Al2O3 (R-3c, at 589 nm, corundum, maximum birefringence) by measurement -> birefringence 0.008
SiO2 (quartz, prasiolite, green gem variety) by measurement -> birefringence 0.009
BiI3 (R-3, at 1200 nm, uniaxial negative, 295 K) by measurement -> birefringence 0.22
MgF2 (at 589.3 nm) by measurement -> birefringence 0.012
NaAl3(PO4)2(OH)4 (at 589 nm, brazilianite) by measurement -> birefringence 0.019
Be3Al2(SiO3)6 (beryl, natural emerald, Cr impurity, Muzo) by measurement -> birefringence 0.006
SiO2 (at 589 nm, tridymite) by measurement -> birefringence 0.003
Mg(OH)2 (P-3m1, at 589 nm, brucite) by measurement -> birefringence 0.021
MnZn2SiO4(OH)2 (at 589 nm, hodgkinsonite) by measurement -> birefringence 0.026
TiO2 (rutile) by measurement -> birefringence 0.29
Rb2Ni(SO4)2(H2O)6 (at 589 nm, monoclinic Tutton's salt) by measurement -> birefringence 0.0157
(NH4)2Mg(SO4)2(H2O)6 (at 589 nm, boussingaultite) by measurement -> birefringence 0.007
CaSiO3 (wollastonite, average value for the natural mineral) by measurement -> birefringence 0.0135
CaAl2Si6O16(H2O)4 (yugawaralite) by measurement -> birefringence 0.012
Be3Al2Si6O18 (at 589 nm, beryl) by measurement -> birefringence 0.007
CaSiO3 (at 589 nm, wollastonite) by measurement -> birefringence 0.014